Reported measurements

As measured, BaZrO3 (perovskite, at microwave frequency) is found to have a static permittivity of 35.